Experimental results

Experiment gives (ZrO2)0.9(Y2O3)0.1 (Fm-3m, fluorite, extrinsic, from log(conductivity x T) vs 1/T, includes defect association, for O) an activation energy of ionic conduction of 0.85 eV. Experiment gives Ce0.91Sm0.09O1.955 (Fm-3m, ceramic, fluorite, for O) an activation energy of ionic conduction of 0.8 eV. Experiments find that Li3N (intrinsic, undoped, for Li) has an activation energy of ionic conduction of 0.26 eV. Experiments find that Cu2HgI4 (polycrystal, β, sintered pellets, from σT plot, for Cu, 300 to 344 K) has an activation energy of ionic conduction of 0.28 eV. Experiments find that LiCl (extrinsic, low-temperature range, 303 to 623 K) has an activation energy of ionic conduction of 0.59 eV. Experiment gives SiO2 (amorphous, film, RF sputtered, annealed at 570 K, above 470 K, high field, for Na) an activation energy of ionic conduction of 1.1 eV. Experiment gives NaBrO3 (thermally generated vacancies, from log conductivity vs 1/T, for Na, 455 to 573 K) an activation energy of ionic conduction of 1.1 eV. Experiment gives SiO2 (amorphous, film, from ion drift mobility, dry-oxygen-grown oxide on Si, for Na, 301 to 433 K) an activation energy of ionic conduction of 0.63 eV. Experiment gives (ZrO2)0.97(Y2O3)0.03 (ceramic, approximate value, >98% dense, for O) an activation energy of ionic conduction of 0.8 eV. Experiments find that SiO2 (amorphous, film, activation of ion drift mobility, dry oxide, for K) has an activation energy of ionic conduction of 1.1 eV. Experiment gives (Na2O)2(Al2O3)11 (beta alumina, excess soda compensated by interstitials, from log(sigma T) vs 1/T, for Na) an activation energy of ionic conduction of 0.3 eV. Experiments find that BaTiO3 (ceramic, approximate value, bulk conductivity, undoped, quenched from midrange oxygen activity, for O, 523 to 623 K) has an activation energy of ionic conduction of 1 eV. Experiments find that PbCl2 (extrinsic, not characteristic of the lattice, for Cl) has an activation energy of ionic conduction of 0.48 eV. Experiment gives Li5GaO4 (for Li) an activation energy of ionic conduction of 0.89 eV. Experiments find that La9.33Si5.8Ti0.2O26 (ceramic, apatite, total conductivity (grain plus grain boundary), low-density sintered, for O, 873 to 973 K) has an activation energy of ionic conduction of 1.1 eV. Experiments find that KBr (intrinsic, anion vacancies, for Br) has an activation energy of ionic conduction of 2.1 eV. Experiment gives Ce0.9Sm0.1O1.95 (for O) an activation energy of ionic conduction of 0.63 eV. Experiments find that Ce0.9Sm0.1O1.95 (Fm-3m, ceramic, fluorite, for O, 773 to 973 K) has an activation energy of ionic conduction of 0.66 eV. Experiment gives Ce0.8Sm0.1Ca0.1O1.85 (ceramic, total conductivity in air, oxygen content nominal, for O, 623 to 873 K) an activation energy of ionic conduction of 0.82 eV. Experiments find that Bi2W0.95Ta0.05O5.975 (extrinsic, low-temperature region, approximate, for O) has an activation energy of ionic conduction of 0.8 eV. Experiments find that RbCl (Fm-3m, NaCl structure, close to melting point) has an activation energy of ionic conduction of 2.1 eV. Experiments find that PbZr0.53Ti0.47O3 (ceramic, attributed to doubly ionised oxygen vacancies, for O) has an activation energy of ionic conduction of 0.8 eV. Experiments find that NaCl (low-temperature region, specimen-dependent, second specimen, for Na) has an activation energy of ionic conduction of 1.2 eV. Experiment gives Pb0.90Sn0.10F2.20 (for F) an activation energy of ionic conduction of 0.37 eV.